Experimental results

formula	electron affinity (measured) [eV]
SiC (P63mc, 4H)	3.55